Values from experiment

Ag (at 316 nm) was studied experimentally, and its reflectance equals 5 %.
Cr (film, at 350 nm, electrodeposited, 100 um thick) was studied experimentally, and its reflectance equals 71 %.
Ag2Se (P212121, at 580 nm, naumannite, R1, minimum for anisotropic section) was studied experimentally, and its reflectance equals 34 %.
CdS (greenockite, rounded value) was studied experimentally, and its reflectance equals 20 %.